{"formula": "YBa2Cu3O7 (Y-O(3) distance, for Y-O)", "source": "measured", "bond length [Å]": 2.38}
{"formula": "Rb2Pd(CN)4(H2O) (Pnna, C(1)-N(1), for C-N)", "source": "measured", "bond length [Å]": 1.16}